When CuSbS2 (298 K) is measured, the unit cell is a = 6.01 Å, b = 14.46 Å, c = 3.78 Å.
When Bi2Sr2Ca2Cu3O10 (orthorhombic, unspecified oxygen excess delta) is measured, the unit cell is a = 5.41 Å, b = 5.39 Å.
Researchers measured Nb3.6Fe2.4O (Fd-3m, eta (filled Ti2Ni type)) and found that its unit cell is a = 11.23 Å.
Researchers measured La2SrCu2O6 (tetragonal) and found that its unit cell is a = 3.865 Å.
Researchers measured Lu2Co3Ga9 (Y2Co3Ga9 type) and found that its unit cell is a = 12.662 Å, b = 7.313 Å, c = 9.322 Å.
When Fe0.44Cu0.56 (Fm-3m, powder, fcc, as-milled nanocrystalline supersaturated solid solution, nominal Fe50Cu50, 300 K) is measured, the unit cell is a = 3.635 Å.
When Pr2Ba4Cu7O15 (247, O15-delta) is measured, the unit cell is a = 3.892 Å, b = 3.902 Å, c = 50.81 Å.
When KMgSO4Cl(H2O)3 (kainite) is measured, the unit cell is a = 19.72 Å, b = 16.23 Å, c = 9.53 Å.